Values from experiment

According to lab measurements, Ca(IO3)2(H2O) (P21/c, brüggenite, calculated from X-ray cell) has a density of 4.3 g/cm³. According to lab measurements, Mg (293 K) has a density of 1.7 g/cm³. According to lab measurements, CuN3 has a density of 3.4 g/cm³. In the laboratory, NH4NO3 (Pnma, orthorhombic, stable 32 to 84 C, 313 K) shows a density of 1.7 g/cm³. According to lab measurements, Ag3AsS3 (R3c, proustite) has a density of 5.6 g/cm³. According to lab measurements, Ti4AlN3 (413 MAX phase, theoretical density from lattice parameters) has a density of 4.8 g/cm³. In the laboratory, AgAsS2 (trechmannite) shows a density of 4.7 g/cm³. According to lab measurements, Pr (Im-3m, β, bcc, high-temperature phase, above 798 C) has a density of 6.6 g/cm³. In the laboratory, MgCl2 (R-3m, chloromagnesite) shows a density of 2.3 g/cm³. In the laboratory, Ca12Al14O33 shows a density of 2.7 g/cm³. In the laboratory, Zr55Cu30Al10Ni5 (amorphous, as-solidified mold-cast rod) shows a density of 6.8 g/cm³. According to lab measurements, Ce (298 K) has a density of 6.8 g/cm³.